composition	piezoelectric coefficient d33 (measured) [pC/N]
Pb(Zn0.3333Nb0.6667)O3 (perovskite, effective coefficient along cut direction, along [001])	1100
BaTiO3 (ceramic, pressed and sintered, multimodal powder)	163